ZrSiO4 (at 589 nm, zircon, white or blue gem, along c) | experimental | refractive index 1.984